[measured] YLiF4 (tetragonal, Nd-doped laser crystal): heat capacity = 136 J/(mol K)
[measured] CsCl (300 K): heat capacity = 52 J/(mol K)
[measured] Ba (Im-3m, bcc, 298.15 K): heat capacity = 28 J/(mol K)
[measured] C (Fd-3m, diamond): heat capacity = 6.2 J/(mol K)
[measured] Nb (mean over range, 273 to 373 K): heat capacity = 23 J/(mol K)
[measured] Ge (293 to 373 K): heat capacity = 22 J/(mol K)
[measured] CsF (298 K): heat capacity = 52 J/(mol K)
[measured] U (293 K): heat capacity = 27 J/(mol K)